Researchers measured SiO2 (β-quartz, for Na, along c) and found that its activation energy of diffusion is 11.5 kcal/mol.
Researchers measured Er (for Er, along c, 1475 to 1684 K) and found that its activation energy of diffusion is 72.05 kcal/mol.
When NiCr2O4 (spinel, for Cr) is measured, the activation energy of diffusion is 73 kcal/mol.
Researchers measured Pb (for Ag) and found that its activation energy of diffusion is 15 kcal/mol.
When Ti0.9Fe0.1 (for Nb, 1173 to 1523 K) is measured, the activation energy of diffusion is 41.3 kcal/mol.
When CaSiO3 (β, preliminary data, for Ca) is measured, the activation energy of diffusion is 78 kcal/mol.
Researchers measured NaCl (anion diffusion via vacancy pairs, for Cl) and found that its activation energy of diffusion is 57 kcal/mol.
Researchers measured Cr (polycrystal, for Fe, 1253 to 1693 K) and found that its activation energy of diffusion is 79.3 kcal/mol.
When Ti (polycrystal, β, for Ti, 1173 to 1813 K) is measured, the activation energy of diffusion is 31.2 kcal/mol.
When CuZn (β, disordered, 45.65-48.1 at.% Zn, for Cu, 770 to 1090 K) is measured, the activation energy of diffusion is 22.04 kcal/mol.
When Zn0.9965Ag0.0035 (for Ag, in the basal plane, 593 to 688 K) is measured, the activation energy of diffusion is 27.65 kcal/mol.
When PbSiO3 (for Pb) is measured, the activation energy of diffusion is 59.5 kcal/mol.
Researchers measured Fe (α, for Si) and found that its activation energy of diffusion is 48 kcal/mol.
Researchers measured ZrNaH(PO4)2(H2O)5 (powder, self-diffusion, higher-temperature stage, for Na) and found that its activation energy of diffusion is 10 kcal/mol.
Researchers measured BeO (for Be, 1763 to 1993 K) and found that its activation energy of diffusion is 36 kcal/mol.
When Li (polycrystal, for Ga, 331 to 446 K) is measured, the activation energy of diffusion is 12.9 kcal/mol.
When Cd (P63/mmc, hcp, for Cd, 400 to 582 K) is measured, the activation energy of diffusion is 18.6 kcal/mol.
Researchers measured Mo (for Cs, 1273 to 1743 K) and found that its activation energy of diffusion is 28 kcal/mol.
Researchers measured Pb (for Pb, 423 to 593 K) and found that its activation energy of diffusion is 25.52 kcal/mol.
Researchers measured Co (polycrystal, β, for Co, 1323 to 1523 K) and found that its activation energy of diffusion is 67 kcal/mol.
When La (polycrystal, γ, for La, 1140 to 1170 K) is measured, the activation energy of diffusion is 24.5 kcal/mol.
When Ta (polycrystal, for C, 1723 to 2473 K) is measured, the activation energy of diffusion is 40.3 kcal/mol.
Researchers measured Nb0.35U0.65 (polycrystal, for U, 1323 to 1493 K) and found that its activation energy of diffusion is 53.2 kcal/mol.
When Pb0.497Tl0.503 (polycrystal, for Tl, 479 to 596 K) is measured, the activation energy of diffusion is 22.52 kcal/mol.